In the laboratory, CuLi(PO3)3 shows a unit cell of a = 8.197 Å, b = 8.613 Å, c = 8.703 Å.

According to lab measurements, NH4MgPO4(H2O) (dittmarite) has a unit cell of a = 5.606 Å, b = 8.758 Å, c = 4.788 Å.

According to lab measurements, Al2O3 (sapphire) has a unit cell of a = 4.763 Å.

According to lab measurements, GaS0.25Se0.75 (P63/mmc, GaS type) has a unit cell of a = 3.689 Å, c = 15.871 Å.

According to lab measurements, Gd (293 K) has a unit cell of a = 3.64 Å, c = 5.78 Å.

In the laboratory, Zn3Pb3TeP2O14 (polycrystal, monoclinic) shows a unit cell of a = 14.513 Å, b = 25.139 Å, c = 5.187 Å.

In the laboratory, CuNd3GeS7 (hexagonal) shows a unit cell of a = 10.123 Å.

In the laboratory, NaCl (Fm-3m) shows a unit cell of a = 5.65 Å.